Na0.52WO3 (cubic, Hill average from measured single-crystal constants, 521 K) by measurement -> transverse speed of sound 4.237 km/s
KMg3AlSi3O10(OH)2 (phlogopite, displacement along [001]; density 2.80 g/cm3, along [100]) by measurement -> transverse speed of sound 1.5 km/s
Au (polycrystal, 293 K) by measurement -> transverse speed of sound 1.2 km/s
Hg2I2 (tetragonal, Hill average from single-crystal constants, 298 K) by measurement -> transverse speed of sound 0.863 km/s
ZnS (F-43m, zincblende, TA2 branch, along [110]) by measurement -> transverse speed of sound 3.3 km/s
ZnO (300 K) by measurement -> transverse speed of sound 2.945 km/s
Pd by measurement -> transverse speed of sound 2.06 km/s
GaSb (along [111], 293 K) by measurement -> transverse speed of sound 2.33 km/s
PbS (galena, mean value for mineral) by measurement -> transverse speed of sound 2.08 km/s
Pr (293 K) by measurement -> transverse speed of sound 1.437 km/s
W (cubic, 0 K) by measurement -> transverse speed of sound 2.909 km/s
ZnS (β, along [110]) by measurement -> transverse speed of sound 2.165 km/s
SiO2 (coesite, 298 K) by measurement -> transverse speed of sound 4.6 km/s
LiNbO3 (trigonal, Hill average of single-crystal constants, adiabatic, 298 K) by measurement -> transverse speed of sound 3.796 km/s
Ag (polarised along [1-10], along [110], 293 K) by measurement -> transverse speed of sound 1.2 km/s
Mg1.86Fe0.14SiO4 (olivine, displacement along [100], along [011]) by measurement -> transverse speed of sound 4.876 km/s
BaTiO3 (ceramic, poled, 90° cut to poling axis) by measurement -> transverse speed of sound 3.16 km/s
LiNbO3 (along a) by measurement -> transverse speed of sound 4.79 km/s
Ba2NaNb5O15 (along b) by measurement -> transverse speed of sound 3.65 km/s
Na2Al2Si3O10(H2O)2 (natrolite, displacement along [010], along [100]) by measurement -> transverse speed of sound 4.34 km/s
Ca0.75Fe4Sb12 (Im-3, polycrystal, skutterudite, 99% dense, 298 K) by measurement -> transverse speed of sound 2.59 km/s
InP (F-43m, zincblende, one of two shear modes, 300 K) by measurement -> transverse speed of sound 2.16 km/s
CaMg(CO3)2 (R-3, dolomite) by measurement -> transverse speed of sound 4.12 km/s
Na0.47Ca0.53Al1.53Si2.47O8 (plagioclase, displacement along [-101], along [101]) by measurement -> transverse speed of sound 3.65 km/s